Laboratory data

CaCl2 (298.15 K) by measurement -> standard entropy 113 J/(mol K)
RbF (cubic, 298 K) by measurement -> standard entropy 77.8 J/(mol K)
CdCO3 (298 K) by measurement -> standard entropy 105.4 J/(mol K)
CsClO4 (rhomb, 298 K) by measurement -> standard entropy 175.3 J/(mol K)
Mg2TiO4 (298 K) by measurement -> standard entropy 103.8 J/(mol K)
Mg(NO3)2 (298 K) by measurement -> standard entropy 163.9 J/(mol K)
Cu3BiS3 (298 K) by measurement -> standard entropy 264 J/(mol K)
GeO2 (298 K) by measurement -> standard entropy 39.77 J/(mol K)
TlNO3 (298 K) by measurement -> standard entropy 161 J/(mol K)
Ca2SiO4 (β-larnite, 298 K) by measurement -> standard entropy 124.26 J/(mol K)
MgO (298.15 K) by measurement -> standard entropy 26 J/(mol K)
Mg(OH)2 (298 K) by measurement -> standard entropy 63.1 J/(mol K)